{"formula": "V (3p3/2, relative to Fermi level, for V)", "source": "measured", "core-level binding energy [eV]": 37.2}
{"formula": "Mg0.23Zn0.77O (P63mc, film, wurtzite, 2p3/2, for Zn)", "source": "measured", "core-level binding energy [eV]": 1021.2}
{"formula": "Ir (4d3/2, for Ir)", "source": "measured", "core-level binding energy [eV]": 311.9}
{"formula": "KI (4d3/2, relative to conduction band bottom, for I)", "source": "measured", "core-level binding energy [eV]": 54}
{"formula": "Tm (3d5/2 (M5), relative to Fermi level, for Tm)", "source": "measured", "core-level binding energy [eV]": 1471}
{"formula": "BiOCl0.5Br0.5 (powder, 2p, higher-energy peak of doublet, nanosheets, for Cl)", "source": "measured", "core-level binding energy [eV]": 199.7}
{"formula": "Sr (3d5/2, for Sr)", "source": "measured", "core-level binding energy [eV]": 134}
{"formula": "Ni (L1 (2s), for Ni)", "source": "measured", "core-level binding energy [eV]": 1008.1}
{"formula": "I (N4,5 (4d), for I)", "source": "measured", "core-level binding energy [eV]": 50}
{"formula": "Cu0.5Co0.5Fe2O4 (powder, 2p3/2 main peak, Cu2+, fresh calcined catalyst, for Cu)", "source": "measured", "core-level binding energy [eV]": 934.2}
{"formula": "Bi (5d3/2, for Bi)", "source": "measured", "core-level binding energy [eV]": 26.9}
{"formula": "FeS2 (Pa-3, pyrite, 2p3/2, for S)", "source": "measured", "core-level binding energy [eV]": 162.5}